CaBa(CO3)2 (at 589 nm, alstonite, natural, about 10% Sr on Ba site, least principal value) | experimental | refractive index 1.525
C0.4H0.6 (amorphous, film, a-C:H, rf-PECVD) | experimental | refractive index 1.78
ZnS (at 2400 nm) | experimental | refractive index 2.26
C (at 1000 nm, diamond, 300 K) | experimental | refractive index 2.4
CdTe (at 900 nm) | experimental | refractive index 2.899
KCl | experimental | refractive index 1.488
K2(UO2)2(Si2O5)3(H2O)4 (Pnna, at 589 nm, weeksite, least principal value) | experimental | refractive index 1.596
ZnSe (at 10000 nm, Irtran-4) | experimental | refractive index 2.41
CaFe2H8(AsO4)2(MoO4)5(H2O)10 (at 589 nm, betpakdalite, greatest principal value) | experimental | refractive index 1.857
Ge (Fd-3m, diamond, long-wavelength limit) | experimental | refractive index 4
Sr0.25Ba0.75Nb2O6 (at 633 nm, tungsten bronze, in the basal plane) | experimental | refractive index 2.3144
YbBO3 (at 589 nm, greatest principal value) | experimental | refractive index 1.822
ZnSO4(H2O)7 (at 589 nm, goslarite) | experimental | refractive index 1.48
SiO2 (amorphous, at 750 nm, fused quartz) | experimental | refractive index 1.4542
CaAl2Si2O8(H2O)4.5 (at 589 nm, gismondine, greatest principal value) | experimental | refractive index 1.548
CaCO3 (μ-CaCO3 (vaterite), in the basal plane) | experimental | refractive index 1.55
Si (infrared, near transmission peak) | experimental | refractive index 3.4
CaMg(PO4)F (C2/c, at 589 nm, isokite, greatest principal value) | experimental | refractive index 1.615
KH2PO4 (at 1014 nm, greatest principal value) | experimental | refractive index 1.4953
InN (P63mc, at 555 nm, wurtzite, 300 K) | experimental | refractive index 2.8
SiC (P63mc, at 435.8 nm, 2H, in the basal plane) | experimental | refractive index 2.7121
Mg6Al2(OH)16CO3(H2O)4 (at 589 nm, manasseite, in the basal plane) | experimental | refractive index 1.524
GaAs (at 546 nm) | experimental | refractive index 4.03
SiO2 (P6222, at 589 nm, β-quartz, along c) | experimental | refractive index 1.5405